Values from experiment

compound, source, refractive index
Si (wavelength not stated; infrared window material), measured, 3.4
Co(ClO4)2(H2O)6 (at 589 nm), measured, 1.51